Reported measurements

- KMg3AlSi3O10(OH)2 (phlogopite, 1M mica): monoclinic angle β (measured) 100.17 °
- Gd2SiO5 (monoclinic P21/c): monoclinic angle β (measured) 107.56 °